Laboratory data

compound & method & hole mobility [cm²/(V s)] \\
\hline
InSb (purest material, drift, 300 K) & experiment & 1250 \\
Ge (Fd-3m, diamond, acceptor density about 1e17 cm-3, 300 K) & experiment & 1100 \\
ZnGeP2 (I-42d, 8.7e+16 carriers per cm³, chalcopyrite, Ga-doped, p-type, Hall, 300 K) & experiment & 0.18 \\
SiC (P63mc, 6H, 298 K) & experiment & 80 \\
Mg3Sb2 (2e+17 carriers per cm³, melt grown in Mo crucible, 298 K) & experiment & 11.3 \\
Si (film, 2.6e+18 carriers per cm³, polycrystalline, p-type, Al-doped, aluminium-induced layer exchange, Hall, 298 K) & experiment & 56.3 \\
SrCu2O2 (p-type, activated transport) & experiment & 0.46 \\
SiC (6H, maximum, 300 K) & experiment & 90 \\
Cu2ZnSnS4 (film, 3.4e+19 carriers per cm³, p-type, chemical dip film annealed at 200 C) & experiment & 0.1 \\
FeSi2 (film, β, polycrystalline film, p-type, Hall, 300 K) & experiment & 1 \\
SiC (P63mc, 6H, averaged over slight anisotropy, Hall, 300 K) & experiment & 55 \\
PbTe (300 K) & experiment & 1100 \\